| formula | unit cell, lab-measured |
|---|---|
| Zn0.99Ni0.01O (P63mc, powder, wurtzite, nominal composition, calcined at 1100 C) | c = 5.211 Å |